Reported measurements

SmOI (P4/nmm, PbFCl type) | measured | unit cell a = 4.016 Å, c = 9.21 Å
LaAl2 (Fd-3m, C15) | measured | unit cell a = 8.125 Å